CdS (acceptor, for Cd vacancy) by measurement -> defect level above the valence band 1 eV
Ge (acceptor, lower of two levels, for Co) by measurement -> defect level above the valence band 0.25 eV
GaAs (double donor, +/++ if isolated antisite, for As antisite (EL2)) by measurement -> defect level above the valence band 0.54 eV
ZnTe (donor (0/+), substitutional on cation site, for Co) by measurement -> defect level above the valence band 0.86 eV
GaN (film, hole trap, attributed to C on N site acceptor, MOCVD, for C) by measurement -> defect level above the valence band 0.86 eV
GaP (acceptor (-/0), substitutional on cation site, for Ni) by measurement -> defect level above the valence band 0.5 eV
C (diamond, acceptor (0/-), substitutional, for B) by measurement -> defect level above the valence band 0.4 eV
GaAs (acceptor, for Ag) by measurement -> defect level above the valence band 0.238 eV
Si (acceptor, 0/- transition, for Cu) by measurement -> defect level above the valence band 0.49 eV
Ga2O3 (C2/m, film, β, deep acceptor, Zn on Ga site, Mg-Zn co-doped, for Zn) by measurement -> defect level above the valence band 0.79 eV
GaN (film, acceptor, thermal activation, MBE-grown, for Mg) by measurement -> defect level above the valence band 0.16 eV
Ge (acceptor, low concentration, for Ni) by measurement -> defect level above the valence band 0.25 eV
GaP (acceptor, radiative Cu level, approximate, for Cu) by measurement -> defect level above the valence band 0.5 eV
Si (donor, (0/+) transition, interface defect, for Pb centre (dangling bond at Si(111)-SiO2 interface)) by measurement -> defect level above the valence band 0.3 eV
Si (double donor (+/++), interstitial, for Ti) by measurement -> defect level above the valence band 0.26 eV
Ga2O3 (C2/m, film, β, acceptor, for N) by measurement -> defect level above the valence band 0.165 eV
Ge (single acceptor, substitutional, 0/-, for Ni) by measurement -> defect level above the valence band 0.215 eV
Ge (single acceptor, substitutional, 0/-, for Ni) by measurement -> defect level above the valence band 0.223 eV
GaP (F-43m, zincblende, acceptor, Ga site, for Cd) by measurement -> defect level above the valence band 0.097 eV
Si (hole trap, approximate value, for Mo) by measurement -> defect level above the valence band 0.3 eV
GaAs (film, hole trap, DLTS activation energy, for Cu) by measurement -> defect level above the valence band 0.42 eV
GaAs (deep acceptor, for Cu) by measurement -> defect level above the valence band 0.41 eV
Si0.85Ge0.15 (+/0 transition, radiation-induced, p-type B-doped, for divacancy) by measurement -> defect level above the valence band 0.14 eV
Si (donor, for V) by measurement -> defect level above the valence band 0.31 eV
SiC (acceptor, second of two levels, simplified model analysis, for Be) by measurement -> defect level above the valence band 0.6 eV
Ge (substitutional, 0/- transition, for Cu) by measurement -> defect level above the valence band 0.04 eV
Si (emission activation energy, for dislocation) by measurement -> defect level above the valence band 0.35 eV
Si (acceptor, substitutional, for Zn) by measurement -> defect level above the valence band 0.31 eV
Si (donor, p-type, for Au) by measurement -> defect level above the valence band 0.35 eV
Ge (acceptor, first ionization, for Cu) by measurement -> defect level above the valence band 0.04 eV
GaP (acceptor, Ga site, for Cd) by measurement -> defect level above the valence band 0.097 eV
GaP (donor, Ti3+/Ti4+, Ga site, for Ti) by measurement -> defect level above the valence band 1 eV